Measured properties

| composition | static permittivity, measured |
|---|---|
| Ga0.1Al0.9PO4 (free (constant stress), at 1 kHz, along a) | 6.18 |